Task: give the experimental result for Si (for P, 1373 K).
Answer: diffusion coefficient 8e-13 cm²/s

Task: give the experimental result for Ti0.98Sn0.02 (β, intrinsic diffusion coefficient, for Sn, 1523 K).
Answer: diffusion coefficient 9.18e-09 cm²/s

Q: What diffusion coefficient has been measured for Fe (initial concentration 35 at% Si, for Si, 1423 K)?
A: 1.45e-08 cm²/s.

Task: give the experimental result for Pb (chemical diffusion, 0.26 at.% Mg, for Mg, 543 K).
Answer: diffusion coefficient 9.4e-10 cm²/s

Task: give the experimental result for Si (for As, 1473 K).
Answer: diffusion coefficient 1.3e-13 cm²/s

Q: What diffusion coefficient has been measured for Fe (for N, 1373 K)?
A: 4e-07 cm²/s.

Task: give the experimental result for Fe0.3Ni0.7 (self-diffusion (tracer) coefficient in homogeneous alloy, for Ni, 1473 K).
Answer: diffusion coefficient 1.5e-10 cm²/s

Q: What diffusion coefficient has been measured for Fe (austenite, limit of zero carbon content, for C, 1400 K)?
A: 1.2e-06 cm²/s.

Task: give the experimental result for Al (for Al, 673 K).
Answer: diffusion coefficient 2e-11 cm²/s

Task: give the experimental result for Ge (for Tl, 1123 K).
Answer: diffusion coefficient 8e-13 cm²/s

Task: give the experimental result for Ag (initial concentration 18.4 at% Au, for Au, 1189 K).
Answer: diffusion coefficient 1.5e-09 cm²/s

Q: What diffusion coefficient has been measured for AgBr (for I, 623 K)?
A: 5e-11 cm²/s.

Q: What diffusion coefficient has been measured for Si (for Sb, 1473 K)?
A: 2.7e-13 cm²/s.

Task: give the experimental result for Fe0.92Zn0.08 (Im-3m, α, chemical interdiffusion coefficient, for Zn, 1169 K).
Answer: diffusion coefficient 2.35e-10 cm²/s

Q: What diffusion coefficient has been measured for Pb (for Ag, 493 K)?
A: 1.5e-08 cm²/s.

Task: give the experimental result for Si (for C, 1573 K).
Answer: diffusion coefficient 2.2e-10 cm²/s

Q: What diffusion coefficient has been measured for V (for H, 298 K)?
A: 5e-05 cm²/s.

Task: give the experimental result for Ba2YCu3O6.226 (chemical diffusion, reduction step, averaged composition, for O, 1173 K).
Answer: diffusion coefficient 1.5e-06 cm²/s

Q: What diffusion coefficient has been measured for Si (for O, 1273 K)?
A: 1.4e-11 cm²/s.

Task: give the experimental result for Fe0.98V0.02 (γ, chemical diffusion, for V, 1474 K).
Answer: diffusion coefficient 2.9e-11 cm²/s

Q: What diffusion coefficient has been measured for KBr (solute given as Br2 gas, not self-diffusion, for Br, 873 K)?
A: 0.00026 cm²/s.

Q: What diffusion coefficient has been measured for Al0.042Cr0.109Ni0.849 (austenitic (fcc), ternary interdiffusion, diagonal coefficient, solvent as dependent component, for Cr, 1373 K)?
A: 9e-11 cm²/s.

Task: give the experimental result for LaFeO3 (tracer, oxygen-deficient (3-delta), pO2 7 kPa, for O, 1273 K).
Answer: diffusion coefficient 5e-12 cm²/s

Q: What diffusion coefficient has been measured for Si (amorphous, film, hydrogenated a-Si:H, glow discharge deposited, for Pd, 453 K)?
A: 3e-15 cm²/s.